According to lab measurements, Co (bulk-like) has a Curie temperature of 1382 K.